Experimental results

Ti0.497Ni0.503 (polycrystal, martensite, shape-memory fiber, apparent tensile modulus, annealed 773 K and quenched) by measurement -> Young's modulus 26.3 GPa
Ti (metal wire or fibre, along its axis) by measurement -> Young's modulus 120 GPa
Ni (commercially pure, Nickel 200, 298 K) by measurement -> Young's modulus 204 GPa
VB2 by measurement -> Young's modulus 510 GPa
Si (Fd-3m, diamond) by measurement -> Young's modulus 167.2 GPa
Zr (593 K) by measurement -> Young's modulus 75 GPa
Ni (polycrystal, soft, 293 K) by measurement -> Young's modulus 199.3 GPa
Al63.5Cu24.5Fe12 (icosahedral quasicrystal, 298 K) by measurement -> Young's modulus 172 GPa